Reported measurements

## HgSe (F-43m, sphalerite, 10 kHz to 1 MHz, 298 K)
Experimental results
static permittivity: 26